Table 9. Bandgap of some solids
Material	E_g (eV)
In2Mo15Se19	0
Tl2SnSe3	1.3